{"formula": "CdS (hexagonal)", "source": "measured", "electron mass [m_e]": 0.2}
{"formula": "Mg2Si (Fm-3m, CaF2 type, lowest conduction subband at X)", "source": "measured", "electron mass [m_e]": 0.45}
{"formula": "Ge (conductivity (optical) mass, heavily As-doped n-type)", "source": "measured", "electron mass [m_e]": 0.16}
{"formula": "Si (transverse, 300 K)", "source": "measured", "electron mass [m_e]": 0.1905}
{"formula": "Si (longitudinal, 1.26 K)", "source": "measured", "electron mass [m_e]": 0.9136}
{"formula": "ZnS (F-43m, zincblende)", "source": "measured", "electron mass [m_e]": 0.22}
{"formula": "KI (band mass)", "source": "measured", "electron mass [m_e]": 0.4}
{"formula": "PbTe (transverse, 298 K)", "source": "measured", "electron mass [m_e]": 0.029}
{"formula": "InSb (8e+18 carriers per cm³, n-type, degenerate, at the Fermi level)", "source": "measured", "electron mass [m_e]": 0.055}
{"formula": "InSb (cubic, 300 K)", "source": "measured", "electron mass [m_e]": 0.013}
{"formula": "Ge (L-point minimum, transverse)", "source": "measured", "electron mass [m_e]": 0.082}
{"formula": "GaAs", "source": "measured", "electron mass [m_e]": 0.066}